Values from experiment

| formula | nanoindentation hardness [GPa], measured |
|---|---|
| Cr0.415Al0.585N (film, B1 cubic) | 36.3 |